Q: What formation enthalpy has been measured for NpBr3 (hexagonal, 298 K)?
A: -725 kJ/mol.

Task: give the experimental result for MgI2 (P-3m1, CdI2 type).
Answer: formation enthalpy -367 kJ/mol

Q: What formation enthalpy has been measured for CaCO3 (marble (calcite), 298 K)?
A: -1210 kJ/mol.

Task: give the experimental result for CoCl2 (298 K).
Answer: formation enthalpy -326 kJ/mol

Task: give the experimental result for Li2SeO4(H2O) (298.15 K).
Answer: formation enthalpy -1420 kJ/mol

Q: What formation enthalpy has been measured for Nb5Si3?
A: -452 kJ/mol.

Q: What formation enthalpy has been measured for U4O9 (298 K)?
A: -4510 kJ/mol.

Q: What formation enthalpy has been measured for MnO (298 K)?
A: -384 kJ/mol.